{"formula": "Si (silicon chip)", "source": "measured", "linear thermal expansion coefficient [10⁻⁶/K]": 2.5}
{"formula": "Si3N4 (ceramic, hot pressed with MgO additive, contains glass phase)", "source": "measured", "linear thermal expansion coefficient [10⁻⁶/K]": 3}
{"formula": "MgSiO3 (enstatite (orthorhombic), 573 to 973 K)", "source": "measured", "linear thermal expansion coefficient [10⁻⁶/K]": 12}
{"formula": "CsI (Pm-3m, CsCl structure, 270 K)", "source": "measured", "linear thermal expansion coefficient [10⁻⁶/K]": 48.1}
{"formula": "SiC (F-43m, 3C, 298 K)", "source": "measured", "linear thermal expansion coefficient [10⁻⁶/K]": 3.3}
{"formula": "Cu (polycrystal, rolled)", "source": "measured", "linear thermal expansion coefficient [10⁻⁶/K]": 16.7}
{"formula": "Zr (polycrystal, commercial, 1.9% Hf, annealed, 273 to 373 K)", "source": "measured", "linear thermal expansion coefficient [10⁻⁶/K]": 5.22}
{"formula": "Ni2Si (film, average for polycrystalline thin film)", "source": "measured", "linear thermal expansion coefficient [10⁻⁶/K]": 16.5}